Measured properties

Experiment gives Au a density of 19.42 g/cm³.
Experiment gives Sb2O3 (orthorhombic (valentinite), 298 K) a density of 5.67 g/cm³.
Experiment gives Fe2O3 (maghemite (γ)) a density of 4.87 g/cm³.
Experiment gives Pb3TeO5 (powder, cubic, calculated from X-ray cell) a density of 6.65 g/cm³.
Experiment gives WC (hexagonal) a density of 15.49 g/cm³.
Experiment gives Co2F6(H2O)7 (298 K) a density of 2.314 g/cm³.
Experiment gives PbO (295 K) a density of 9.12 g/cm³.
Experiments find that Al2SiO5 (andalusite, specific gravity of natural mineral) has a density of 3.15 g/cm³.
Experiment gives CuCN (monoclinic) a density of 2.9 g/cm³.
Experiment gives Eu (Im-3m, bcc, 293 K) a density of 5.26 g/cm³.
Experiments find that Pb3SeO5 (tetragonal, directly measured density) has a density of 8.08 g/cm³.
Experiment gives Mn2P2O7 (C2/m) a density of 3.707 g/cm³.
Experiment gives SiC (CVD material, indicative value, 298 K) a density of 3.21 g/cm³.
Experiments find that AlSb (F-43m, zincblende, 300 K) has a density of 4.29 g/cm³.
Experiments find that C (Fd-3m, diamond) has a density of 3.52 g/cm³.
Experiment gives PbCO3 (orthorhombic, 293 K) a density of 6.56 g/cm³.
Experiments find that Mg3Al2Si3O12 (pyrope garnet) has a density of 3.5 g/cm³.
Experiments find that Cu2HgSnSe4 (tetragonal) has a density of 6.45 g/cm³.
Experiments find that Nd2Pb4Se7 (cubic, experimental, not X-ray density) has a density of 7.92 g/cm³.
Experiment gives PbS (Fm-3m, galena, specific gravity, rounded) a density of 7.5 g/cm³.
Experiments find that YAsO4 (chernovite) has a density of 4.87 g/cm³.
Experiments find that KInSnSe4 (α, tetragonal, calculated from X-ray cell) has a density of 4.353 g/cm³.
Experiments find that TiTe2 (hexagonal) has a density of 6.34 g/cm³.
Experiments find that Cs3Bi (X-ray density) has a density of 5 g/cm³.
Experiments find that Eu (bcc) has a density of 5.24 g/cm³.
Experiment gives Fe2TiO4 (ulvospinel) a density of 4.8 g/cm³.
Experiments find that HoB4 (tetragonal, theoretical density) has a density of 6.87 g/cm³.
Experiments find that (NH4)2Ni(SO4)2(H2O)6 (monoclinic, 298 K) has a density of 1.923 g/cm³.
Experiment gives LiAlSi2O6 (spodumene, kunzite gem variety, from specific gravity) a density of 3.18 g/cm³.
Experiment gives BiI3 (293 K) a density of 5.64 g/cm³.
Experiments find that ZnS has a density of 4.04 g/cm³.
Experiments find that BaZnSnS4 (calculated from lattice parameters) has a density of 3.99 g/cm³.